Th(OH)Cl3(H2O) (298 K) by measurement -> formation enthalpy -377.4 kcal/mol
NaBr (291 K) by measurement -> formation enthalpy -86.73 kcal/mol